Reported measurements

- Al2O3 (R-3c, α, sapphire, in the basal plane, 323 K): linear thermal expansion coefficient (measured) 5 10⁻⁶/K
- Al6Si2O13 (mullite, along b): linear thermal expansion coefficient (measured) 7 10⁻⁶/K
- BN (P63/mmc, h-BN, along c, 573 K): linear thermal expansion coefficient (measured) 40.5 10⁻⁶/K
- Be (polycrystal, extruded and annealed, parallel to extrusion axis, approximate): linear thermal expansion coefficient (measured) 10.1 10⁻⁶/K
- BeAl2O4 (alexandrite, Cr-doped (alexandrite), along a, 300 K): linear thermal expansion coefficient (measured) 6 10⁻⁶/K
- S (rhombic, 273 to 373 K): linear thermal expansion coefficient (measured) 64 10⁻⁶/K
- Al2O3 (ceramic, 99.5% Al2O3 ceramic, 298 to 973 K): linear thermal expansion coefficient (measured) 8 10⁻⁶/K
- C (monolayer, graphene, suspended exfoliated graphene, in the basal plane, 298 K): linear thermal expansion coefficient (measured) -7 10⁻⁶/K
- TiB2 (ceramic, hot pressed, typical value): linear thermal expansion coefficient (measured) 8.2 10⁻⁶/K
- Bi (rhombohedral): linear thermal expansion coefficient (measured) 13.3 10⁻⁶/K
- Fe (commercially pure): linear thermal expansion coefficient (measured) 11.6 10⁻⁶/K
- Al (fibre): linear thermal expansion coefficient (measured) 24 10⁻⁶/K
- Cr2(MoO4)3 (Pbcn, orthorhombic Sc2(WO4)3 type, average linear, 673 to 973 K): linear thermal expansion coefficient (measured) 1.52 10⁻⁶/K
- (Bi0.95Zr0.05)0.85Y0.15O1.5 (ceramic, oxygen excess, O1.5+delta, 710 to 1120 K): linear thermal expansion coefficient (measured) 16.6 10⁻⁶/K
- Cr (Im-3m, bcc): linear thermal expansion coefficient (measured) 4.9 10⁻⁶/K
- FeAl2O4 (298 to 773 K): linear thermal expansion coefficient (measured) 8 10⁻⁶/K
- Hf (P63/mmc, hcp, 293 to 373 K): linear thermal expansion coefficient (measured) 6.6 10⁻⁶/K
- Al2O3 (R-3c, ceramic, α, translucent sintered tube, lightly doped with MgO, Y2O3, La2O3, ZnO, 302 to 1173 K): linear thermal expansion coefficient (measured) 8.07 10⁻⁶/K
- SiO2 (quartz, in the basal plane, 273 to 373 K): linear thermal expansion coefficient (measured) 14 10⁻⁶/K
- Pt0.826Rh0.174 (273 to 983 K): linear thermal expansion coefficient (measured) 10.7 10⁻⁶/K
- Mn3Ag0.8Ni0.2N (Pm-3m, polycrystal, antiperovskite, 260 to 320 K): linear thermal expansion coefficient (measured) -14 10⁻⁶/K
- Na3.4Zr2Si2.4P0.6O12 (ceramic, NaSICON, 293 to 1073 K): linear thermal expansion coefficient (measured) 6.92 10⁻⁶/K
- CuI (200 K): linear thermal expansion coefficient (measured) 15.2 10⁻⁶/K
- Cd (mean from 0 °C, 273.15 to 373.15 K): linear thermal expansion coefficient (measured) 30.8 10⁻⁶/K